Values from experiment

compound & method & melting point [K] \\
\hline
Ba (Im-3m, bcc) & experiment & 1000 \\
PbF2 (Fm-3m, β) & experiment & 1094 \\
SiCl4 & experiment & 203.4 \\
Ti (commercially pure, 99.0%) & experiment & 1933 \\
Li3Bi & experiment & 1418 \\
MgBr2 & experiment & 984 \\
ZrB2 (P6/mmm) & experiment & 3517 \\
KCl & experiment & 1043 \\